Laboratory data

[measured] TbNiAl4 (lowest temperature phase, propagation vector (0 1 0)): magnetic order = antiferromagnetic
[measured] Gd4Sb3: magnetic order = ferromagnetic
[measured] DyNi2B2C (commensurate, moments ferromagnetic within ab-planes): magnetic order = antiferromagnetic
[measured] Cs2IrCl6 (Fm-3m): magnetic order = antiferromagnetic
[measured] Sm: magnetic order = antiferromagnetic
[measured] La0.88Sr0.12MnO3 (ferromagnetic insulating phase): magnetic order = ferromagnetic
[measured] Er3Ga5O12 (Ia-3d, garnet): magnetic order = antiferromagnetic
[measured] RbNiCl3 (P63/mmc, hexagonal): magnetic order = antiferromagnetic
[measured] PtMnGa (F-43m, C1_b half-Heusler): magnetic order = ferromagnetic
[measured] Fe2TiO4 (Fd-3m, inverse spinel, weak antiferromagnetism): magnetic order = antiferromagnetic
[measured] CrCl3 (ferromagnetic layers stacked antiparallel): magnetic order = antiferromagnetic
[measured] CoSO4 (α, canted, four sublattices, no net moment): magnetic order = antiferromagnetic
[measured] FeH (P63/mmc, ε' (double hcp)): magnetic order = ferromagnetic
[measured] Er2Fe14BH3.7: magnetic order = ferrimagnetic
[measured] NaMnF4 (non-collinear, canting angle 13 deg): magnetic order = antiferromagnetic
[measured] DyCoO3 (orthorhombic): magnetic order = antiferromagnetic
[measured] YbSbPt (F-43m, half-Heusler, spin-density-wave type): magnetic order = antiferromagnetic
[measured] Y2Fe14BH4.8: magnetic order = ferromagnetic
[measured] NdMnO3 (Pnma, orthorhombic perovskite, GdFeO3 type, A-type, slight spin canting with weak ferromagnetism): magnetic order = antiferromagnetic
[measured] IrMn3 (Pm-3m, L1_2): magnetic order = antiferromagnetic
[measured] TmAl2 (powder, canted below about 3 K, collinear above): magnetic order = ferromagnetic
[measured] PrO2 (Fm-3m, fluorite): magnetic order = antiferromagnetic
[measured] Eu (Im-3m, bcc, helical, axis parallel to cube edge): magnetic order = antiferromagnetic
[measured] Mn (α, complex structure): magnetic order = antiferromagnetic
[measured] La0.72Sr0.28MnO3 (ceramic): magnetic order = ferromagnetic
[measured] PaCl4: magnetic order = ferromagnetic
[measured] Fe3Pt: magnetic order = ferromagnetic
[measured] Rh2Mn5Bi4 (face-centred cubic): magnetic order = ferromagnetic
[measured] EuTe (type II, MnO-type magnetic structure): magnetic order = antiferromagnetic
[measured] La0.667Ca0.333MnO3 (film, epitaxially strained, insulating, before photoexcitation, 70 K): magnetic order = antiferromagnetic
[measured] CrSe (CVD-grown flakes): magnetic order = ferromagnetic
[measured] Er0.9Tb0.1 (conical, helical basal plane component): magnetic order = ferromagnetic